In the laboratory, Cs (Im-3m, bcc) shows a unit cell of a = 6.04 Å.
In the laboratory, CoSO4 (H0_9 type) shows a unit cell of b = 6.71 Å.
In the laboratory, PbSnS3 (orthorhombic) shows a unit cell of a = 8.74 Å.
In the laboratory, Ca3BaAl6SO16 (cubic) shows a unit cell of a = 9.3 Å.
According to lab measurements, KIO3 (perovskite, distorted perovskite, multiple cell) has a unit cell of a = 8.92 Å, b = 8.92 Å, c = 8.92 Å.
In the laboratory, Li2In2GeSe6 (monoclinic) shows a unit cell of a = 12.72 Å, b = 7.45 Å, c = 12.67 Å.
According to lab measurements, LiNH2BH3(NH3BH3) has a unit cell of a = 7.05 Å, b = 14.81 Å, c = 5.13 Å.
In the laboratory, HoBa2Cu3O6 (tetragonal, oxygen-deficient) shows a unit cell of a = 3.86 Å, c = 11.79 Å.
In the laboratory, Y2Co3Ge3O12 (garnet) shows a unit cell of a = 12.26 Å.
According to lab measurements, ZrTe2 (octahedral, metal-rich sample) has a unit cell of a = 3.95 Å, c = 6.63 Å.
According to lab measurements, LaCo2B2 (I4/mmm, 298 K) has a unit cell of a = 3.62 Å.
According to lab measurements, Ni3Si (Pm-3m, β1, L1_2, phase stable below 1040 C) has a unit cell of a = 3.5 Å.
According to lab measurements, LuFe4B (P6/mmm, CeCo4B type, 298 K) has a unit cell of a = 5.01 Å.
According to lab measurements, Fe9S10 (pyrrhotite 7H) has a unit cell of c = 40.15 Å.
According to lab measurements, Eu1.85Ce0.15CuO4 (I4/mmm, ceramic, T', sintered 1100 C, argon annealed 885 C) has a unit cell of a = 3.9 Å, c = 11.85 Å.
According to lab measurements, NaCl (calibration standard value) has a unit cell of a = 5.64 Å.